## CaWO4 (I41/a, powder, scheelite, 1273 K)
Lab-measured results
unit cell: a = 5.307 Å, c = 11.61 Å

## Co3(AsO4)2
Lab-measured results
unit cell: a = 5.83 Å, b = 9.675 Å, c = 10.34 Å

## BaBi2Ta2O9
Lab-measured results
unit cell: c = 25.5 Å

## Lu15C19 (Sc15C19 type)
Lab-measured results
unit cell: a = 7.873 Å, c = 15.52 Å

## BaUF6 (D0_6)
Lab-measured results
unit cell: a = 4.28 Å, c = 7.48 Å

## Ti0.8Ru0.2 (Im-3m, β (bcc))
Lab-measured results
unit cell: a = 3.186 Å

## Ni3Sn (P63/mmc, Mg3Cd type, LT, annealed at 700 °C, in Ni-P-Sn multiphase sample)
Lab-measured results
unit cell: c = 4.249 Å

## K2Mo2P2O11
Lab-measured results
unit cell: a = 9.867 Å, b = 10.122 Å, c = 9.903 Å

## CaSiO3 (pseudowollastonite (triclinic), 298 K)
Lab-measured results
unit cell: a = 6.9 Å, b = 11.78 Å, c = 19.65 Å

## Br2 (iodine type (A14))
Lab-measured results
unit cell: a = 6.68 Å, b = 8.74 Å, c = 4.49 Å

## Cs2Sn2Se6 (triclinic, alternative axis setting, alpha 115.41 deg)
Lab-measured results
unit cell: a = 7.284 Å, b = 7.95 Å, c = 7.135 Å

## NaNbO3 (lueshite)
Lab-measured results
unit cell: a = 5.569 Å, b = 15.523 Å, c = 5.505 Å

## CaFe2As2 (tetragonal)
Lab-measured results
unit cell: c = 11.69 Å

## Li2Ba6CdSn4S16 (cubic)
Lab-measured results
unit cell: a = 14.668 Å

## VH2P3O10 (P21/n setting)
Lab-measured results
unit cell: a = 7.378 Å, b = 8.786 Å, c = 11.702 Å

## KSnS2 (trigonal)
Lab-measured results
unit cell: a = 3.67 Å, c = 25.61 Å